Measured properties

As measured, ZnO (n-type, vapor-grown, annealed at 1100 C in O2 for 1 h, carriers 7e15-2e16 cm-3) is found to have an electron mobility of 182 cm²/(V s). As2Te3 (300 K) was studied experimentally, and its electron mobility equals 170 cm²/(V s). Si (Fd-3m, diamond, intrinsic, approximate, 298 K) was studied experimentally, and its electron mobility equals 1400 cm²/(V s). As measured, GaAs (n-type wafer, 1e17 to 5e17 electrons per cm3) is found to have an electron mobility of 3000 cm²/(V s). InP (300 K) was studied experimentally, and its electron mobility equals 5900 cm²/(V s). GaAs0.85Sb0.15 (film, 1e+18 carriers per cm³, epitaxial film on GaAs, 300 K) was studied experimentally, and its electron mobility equals 1700 cm²/(V s). Zn0.5Mg0.5Ga2O4 (spinel, n-type, maximum measured, Hall, 298 K) was studied experimentally, and its electron mobility equals 10 cm²/(V s). As measured, CdS (1.5e+19 carriers per cm³, n-type, Ga-doped, Hall, 298 K) is found to have an electron mobility of 234 cm²/(V s). As measured, GaN (film, approximate value, undoped MOCVD film, Hall) is found to have an electron mobility of 200 cm²/(V s). As measured, GaAs (1.1e+14 carriers per cm³, n-type, undoped, grown by liquid epitaxy, 77 K) is found to have an electron mobility of 20000 cm²/(V s). InP (n-type, 6.3e15 cm-3 sample, Hall, 77 K) was studied experimentally, and its electron mobility equals 23400 cm²/(V s). TiO2 (Nb-doped, n-type, electron density taken equal to Nb content, 1273 K) was studied experimentally, and its electron mobility equals 0.1 cm²/(V s). InP (film, 3e+13 carriers per cm³, low-pressure MOVPE, residual doping, Hall, 300 K) was studied experimentally, and its electron mobility equals 6000 cm²/(V s). As measured, GaP0.25As0.75 (1.5e+17 carriers per cm³, epitaxial, n-type, Se, Te or Sn doped, 300 K) is found to have an electron mobility of 2500 cm²/(V s). Ga2O3 (3.1e+18 carriers per cm³, β, optical mobility from plasma broadening, taking m*=0.28; n-type, Sn-doped, along a) was studied experimentally, and its electron mobility equals 50 cm²/(V s). AgI (sphalerite, 298 K) was studied experimentally, and its electron mobility equals 30 cm²/(V s). As measured, InSb (F-43m, zincblende, very pure, 77 K) is found to have an electron mobility of 700000 cm²/(V s). As measured, AlN (film, 3.2e+15 carriers per cm³, n-type, Si-doped, sample B, 300 K) is found to have an electron mobility of 56 cm²/(V s). ZnO (film, 1.9e+18 carriers per cm³, n-type, PLD film on sapphire, deposited at 600 C, in the basal plane, Hall, 300 K) was studied experimentally, and its electron mobility equals 23.9 cm²/(V s). GaP0.34As0.66 (epitaxial, n-type, Se or Te doped, 300 K) was studied experimentally, and its electron mobility equals 400 cm²/(V s). Ga0.47In0.53As (film, 1.1e+16 carriers per cm³, nominally undoped n-type MOCVD epilayer on InP, nearly lattice-matched, Hall, 77 K) was studied experimentally, and its electron mobility equals 21000 cm²/(V s). Cu2GeS3 (low-temperature tetragonal, 298 K) was studied experimentally, and its electron mobility equals 360 cm²/(V s). As measured, NbO2 (low-temperature phase (distorted rutile), polaron, along c, drift, 300 K) is found to have an electron mobility of 0.068 cm²/(V s). As measured, GaAs (film, 1e+15 carriers per cm³, n-type, MOCVD, V/III 7.5, 300 K) is found to have an electron mobility of 1323 cm²/(V s).